Laboratory data

V5Si3 (298 K) | measured | formation enthalpy -110 kcal/mol
MnS (298 K) | measured | formation enthalpy -49 kcal/mol
Rb2CO3 (β, 298 K) | measured | formation enthalpy -270 kcal/mol
Li2CO3 | measured | formation enthalpy -290 kcal/mol
MnS2 (Pa-3, pyrite, 298 K) | measured | formation enthalpy -49 kcal/mol
CuCN | measured | formation enthalpy 22 kcal/mol
BaCl2 | measured | formation enthalpy -208 kcal/mol
VOCl (FeOCl type, 298 K) | measured | formation enthalpy -144 kcal/mol